Laboratory data

LiBaTiF6 (LiBaCrF6 type) was studied experimentally, and its unit cell equals a = 5.533 Å, b = 10.51 Å, c = 8.52 Å.

As measured, MgGa2O4 (Fd-3m, spinel) is found to have a unit cell of a = 8.282 Å.

NiSb (P63/mmc, NiAs type (B8), 50 at.% Sb) was studied experimentally, and its unit cell equals a = 3.942 Å, c = 5.155 Å.

As measured, Pb46Bi54S127 (cannizzarite, full coincidence unit cell, not subcell) is found to have a unit cell of a = 189.8 Å, b = 4.09 Å, c = 74.06 Å.

KNH2 (Fm-3m, cubic) was studied experimentally, and its unit cell equals a = 6.123 Å.

As measured, SiCl4 (phase II, 163 K) is found to have a unit cell of a = 9.608 Å, b = 6.356 Å, c = 9.672 Å.

La2O2S (hexagonal) was studied experimentally, and its unit cell equals a = 4.062 Å, c = 6.943 Å.

As measured, Au3Zn (α', tetragonal, phase between 270 and 415 °C) is found to have a unit cell of a = 4.026 Å, c = 4.107 Å.

AlN (P63mc, film, wurtzite, on SiC) was studied experimentally, and its unit cell equals a = 3.11 Å.

CoMnSn (P63/mmc, powder, Ni2In type, 295 K) was studied experimentally, and its unit cell equals a = 4.258 Å, c = 5.36 Å.

Ag2F (P-3m1, CdI2 type) was studied experimentally, and its unit cell equals a = 2.995 Å, c = 5.712 Å.

As measured, Mn0.51Pd0.49 (β1, tetragonally distorted CsCl type, 870 K) is found to have a unit cell of a = 2.992 Å.

As measured, HgBa2Ca4Cu5O12 (Hg-1245, annealed in 2000 bar oxygen at 300 C, optimally doped) is found to have a unit cell of a = 3.85 Å, c = 22.157 Å.

As measured, In (tetragonal, face-centred tetragonal cell) is found to have a unit cell of a = 4.594 Å, c = 4.95 Å.

Hg4GeS6 (low-temperature, monoclinic) was studied experimentally, and its unit cell equals b = 7.168 Å.

PuBr3 (PuBr3 type) was studied experimentally, and its unit cell equals a = 12.64 Å, b = 4.1 Å, c = 9.15 Å.

As measured, Na2CaAl4Si6O20(H2O)7 (I-42d, gonnardite) is found to have a unit cell of a = 13.21 Å, c = 6.622 Å.

As measured, KCaF3 (perovskite-type) is found to have a unit cell of a = 8.742 Å.

KOH (orthorhombic) was studied experimentally, and its unit cell equals a = 3.95 Å, b = 4.03 Å.

As measured, Pu (I4/mmm, δ′, In type, above 463 C) is found to have a unit cell of a = 3.326 Å, c = 4.463 Å.

Fe0.88Co0.12Si2 (OsSi2 type, solubility limit, 298 K) was studied experimentally, and its unit cell equals a = 9.918 Å, b = 7.798 Å, c = 7.84 Å.

As measured, AgCd2GaS4 (orthorhombic) is found to have a unit cell of a = 8.146 Å.

AlP (F-43m, film, zincblende, grown on GaP, 300 K) was studied experimentally, and its unit cell equals a = 5.463 Å.

As measured, CrTe1.50 (powder, hexagonal cell with slight monoclinic distortion) is found to have a unit cell of a = 3.95 Å.

NbN (film, cubic, grown on MgO (100) at 400 °C) was studied experimentally, and its unit cell equals a = 4.441 Å.

As measured, SrEr2S4 (CaFe2O4 type) is found to have a unit cell of a = 11.84 Å, b = 14.22 Å, c = 3.97 Å.

As measured, KH2AsO4 (tetragonal, 291 K) is found to have a unit cell of a = 7.627 Å, c = 7.162 Å.

As measured, K4Fe(CN)6(H2O)3 (I41/a, tetragonal) is found to have a unit cell of a = 9.394 Å, c = 33.72 Å.

As measured, NdFeO3 is found to have a unit cell of a = 5.441 Å, b = 5.573 Å, c = 7.753 Å.

As measured, CaTiSiO5 (titanite) is found to have a unit cell of a = 6.56 Å, b = 8.72 Å, c = 7.44 Å.

HgCr2O4 (cubic F) was studied experimentally, and its unit cell equals a = 8.65 Å.

La1.925Sr0.075CuO4 (tetragonal, Sr content estimated from c/a ratio) was studied experimentally, and its unit cell equals a = 3.802 Å, c = 13.154 Å.